Measured properties

Li2NiF4 | measured | Curie-Weiss temperature 0 K
CrCl2(H2O)4 (94 to 323.8 K) | measured | Curie-Weiss temperature 0 K
GdNiSn (Pnma, TiNiSi type) | measured | Curie-Weiss temperature -3 K
Cr0.002Au0.998 (approximate, spin-glass alloy) | measured | Curie-Weiss temperature 0 K
TmP | measured | Curie-Weiss temperature -2 K
ZnMn2Te4 (Fd-3m, spinel, sample contains ZnTe and unknown impurity) | measured | Curie-Weiss temperature -500 K
FeF2 (body-centred tetragonal) | measured | Curie-Weiss temperature -117 K
CsMnF4(H2O)2 (Curie-Weiss fit from 8 K to room temperature) | measured | Curie-Weiss temperature -2.3 K
LaNiO3 (perovskite, metallic, weakly temperature-dependent susceptibility) | measured | Curie-Weiss temperature -1780 K
Pb0.96Mn0.04S (Curie-Weiss fit with diamagnetic host term) | measured | Curie-Weiss temperature -2.822 K
U2N3 (β) | measured | Curie-Weiss temperature 162 K
Rb2Cr(SO4)2(H2O)6 | measured | Curie-Weiss temperature -0 K
Y3Co11B4 | measured | Curie-Weiss temperature 345 K
Nb50Ni45Fe5 (amorphous, at 10.4 kOe, not corrected for magnetic clusters) | measured | Curie-Weiss temperature -134 K
Dy2O2SO4 (powder) | measured | Curie-Weiss temperature -14.9 K
CoCl2 (R-3m, CdCl2 type) | measured | Curie-Weiss temperature 38.1 K